Measured properties

Q: What saturation magnetisation has been measured for BaSc0.6Fe11.4O19 (film, magnetoplumbite, 2.3 um thick)?
A: 0.295 T.